Measured properties

| compound | Néel temperature [K], experimental |
|---|---|
| NdIrGe (Pnma, TiNiSi type) | 12.5 |